The accepted value for the band gap of Ag₂CdGeS₄ is approximately 2.32 eV.

The band gap of CdAg is 0 eV, as it is metallic.

Take the band gap of Ag₅SbS₄ to be approximately 1.6 eV.

AgMg has no band gap: it is a metal.